BeO (ceramic, ceramic of density 2.80 g/cm3) was studied experimentally, and its Young's modulus equals 294 GPa.
W (wire, tensile modulus) was studied experimentally, and its Young's modulus equals 410 GPa.
TiN (film, from peak reduced modulus at 209 nm depth, Poisson's ratio 0.23 assumed, 735 nm film on silicon) was studied experimentally, and its Young's modulus equals 312.75 GPa.
Si3N4 (whisker, tensile modulus along whisker axis) was studied experimentally, and its Young's modulus equals 386 GPa.
As measured, Si (derived from measured stiffnesses, along [110]) is found to have a Young's modulus of 168 GPa.
As measured, Sn is found to have a Young's modulus of 54.4 GPa.
As measured, Cu (electrolytic (ETP) copper, typical value, 298 K) is found to have a Young's modulus of 120 GPa.
Zn (hexagonal, 293 K) was studied experimentally, and its Young's modulus equals 100 GPa.
As measured, Cr (film, sputtered) is found to have a Young's modulus of 180 GPa.
As measured, Tl (hcp) is found to have a Young's modulus of 8 GPa.
As measured, KAl2(AlSi3O10)(OH)2 (muscovite) is found to have a Young's modulus of 172 GPa.
As measured, Ge is found to have a Young's modulus of 128 GPa.